Experimental results

RbI (12 K) | measured | linear thermal expansion coefficient 0.9 10⁻⁶/K
RbTi2(PO4)3 (NZP type, along c, 301 to 1273 K) | measured | linear thermal expansion coefficient 3.1 10⁻⁶/K